[lab-measured] AlAs (cubic, 4.2 K): spin-orbit splitting of the valence band = 0.275 eV
[lab-measured] CdS: spin-orbit splitting of the valence band = 0.07 eV
[lab-measured] InAs (zincblende, 300 K): spin-orbit splitting of the valence band = 0.38 eV
[lab-measured] CuInS2 (I-42d, chalcopyrite, from observed A, B, C transitions via quasi-cubic model): spin-orbit splitting of the valence band = -0.02 eV
[lab-measured] GaP0.6As0.4 (polycrystal, 1e+17 carriers per cm³, 300 K): spin-orbit splitting of the valence band = 0.19 eV
[lab-measured] Si (near zone centre): spin-orbit splitting of the valence band = 0.043 eV
[lab-measured] Ga0.5In0.5As: spin-orbit splitting of the valence band = 0.345 eV
[lab-measured] CdSiP2 (300 K): spin-orbit splitting of the valence band = 0.09 eV
[lab-measured] KI: spin-orbit splitting of the valence band = 1.4 eV
[lab-measured] CuCl: spin-orbit splitting of the valence band = -0.05 eV
[lab-measured] GaAs (F-43m, zincblende, low temperature): spin-orbit splitting of the valence band = 0.341 eV
[lab-measured] CdS (low temperature): spin-orbit splitting of the valence band = 0.062 eV
[lab-measured] Kr (solid): spin-orbit splitting of the valence band = 0.69 eV
[lab-measured] ZnSe (295 K): spin-orbit splitting of the valence band = 0.42 eV
[lab-measured] AgCl (Fm-3m, rocksalt): spin-orbit splitting of the valence band = 0.14 eV
[lab-measured] CuGaTe2 (I-42d, chalcopyrite, from observed A, B, C transitions via quasi-cubic model): spin-orbit splitting of the valence band = 0.6 eV
[lab-measured] InP (approximate value): spin-orbit splitting of the valence band = 0.11 eV
[lab-measured] GaP0.2As0.8 (polycrystal, 1e+17 carriers per cm³, 300 K): spin-orbit splitting of the valence band = 0.28 eV
[lab-measured] InAs (F-43m, zinc blende): spin-orbit splitting of the valence band = 0.38 eV
[lab-measured] GaP (100 K): spin-orbit splitting of the valence band = 0.08 eV
[lab-measured] Si (200 K): spin-orbit splitting of the valence band = 0.044 eV
[lab-measured] ZnTe (cubic, 4.2 K): spin-orbit splitting of the valence band = 0.91 eV
[lab-measured] Ne (solid, from exciton series): spin-orbit splitting of the valence band = 0.09 eV
[lab-measured] Ge (approximate): spin-orbit splitting of the valence band = 0.3 eV
[lab-measured] GaAs (approximate value, at k = 0): spin-orbit splitting of the valence band = 0.35 eV
[lab-measured] GaN (F-43m, zinc blende, 300 K): spin-orbit splitting of the valence band = 0.02 eV
[lab-measured] GaSb (300 K): spin-orbit splitting of the valence band = 0.8 eV
[lab-measured] HgTe (F-43m, zinc blende, at liquid nitrogen or helium temperature): spin-orbit splitting of the valence band = 1 eV
[lab-measured] AgBr (Fm-3m, rocksalt): spin-orbit splitting of the valence band = 0.54 eV
[lab-measured] CuAlS2 (I-42d, chalcopyrite, 300 K): spin-orbit splitting of the valence band = 0 eV
[lab-measured] InP (cubic): spin-orbit splitting of the valence band = 0.108 eV
[lab-measured] Ge (Fd-3m, diamond, 300 K): spin-orbit splitting of the valence band = 0.29 eV